Measured properties

CsNO3 (least principal value) by measurement -> refractive index 1.6
BAsO4 (at 589 nm, along c) by measurement -> refractive index 1.7
ZrO2 by measurement -> refractive index 2.2
Co(NO3)2(H2O)6 (C2/c, at 589 nm, middle principal value) by measurement -> refractive index 1.5
KLiMg2Si4O10F2 (at 589 nm, taeniolite, least principal value) by measurement -> refractive index 1.5
SrSO4 (at 589 nm, middle principal value, 298 K) by measurement -> refractive index 1.6
CaMnFe(PO4)2(OH)(H2O)2 (Pbca, at 589 nm, wilhelmvierlingite, greatest principal value) by measurement -> refractive index 1.7
U(SO4)2(H2O)4 (at 589 nm, least principal value) by measurement -> refractive index 1.6
Al2O3 (R-3c, corundum, mean of principal indices) by measurement -> refractive index 1.8
CaMoO4 (powellite) by measurement -> refractive index 2
Al2O3 (average index, visible light) by measurement -> refractive index 1.8
MnWO4 (at 460 nm, greatest principal value) by measurement -> refractive index 2.4
CeF4(H2O)2 (at 589 nm) by measurement -> refractive index 1.6
Co2(UO2)6(SO4)3(OH)10(H2O)16 (cobalt-zippeite, orthorhombic) by measurement -> refractive index 1.8
SrTiO3 (at 5400 nm) by measurement -> refractive index 2.1
Si (at 560 nm) by measurement -> refractive index 4
TiO2 (at 1529.6 nm, 298 K) by measurement -> refractive index 2.5
SiO2 (amorphous, at 1060 nm, fused silica) by measurement -> refractive index 1.4
BaTiO3 (tetragonal, undoped, along c, 293 K) by measurement -> refractive index 2.4
CaCO3 (R-3c, at 1541.4 nm, calcite, relative to air, in the basal plane) by measurement -> refractive index 1.6
Ge (Fd-3m, at 4300 nm, diamond) by measurement -> refractive index 4
KNO3 (at 589 nm, niter, least principal value) by measurement -> refractive index 1.3
CsCr(SO4)2(H2O)12 (Pa-3, at 589 nm, alum) by measurement -> refractive index 1.5
Ca3Mn1.5Al0.5(SiO4)2(OH)4 (at 589 nm, henritermierite, along c) by measurement -> refractive index 1.8
NH4H2PO4 (in the basal plane) by measurement -> refractive index 1.5
TlCl (extrapolated to infinite wavelength) by measurement -> refractive index 2.2
CaMg4(AsO3)2F4 (at 589 nm, nanlingite, along c) by measurement -> refractive index 1.8
TiO2 (Pbca, at 436 nm, brookite, least principal value, 298 K) by measurement -> refractive index 2.8
C (Fd-3m, at 4000 nm, diamond, type IIa, 298 K) by measurement -> refractive index 2.4
CuCl (at 633 nm) by measurement -> refractive index 2
NaNO3 (at 656 nm, along c, 298 K) by measurement -> refractive index 1.3
CuCl (at 500 nm) by measurement -> refractive index 2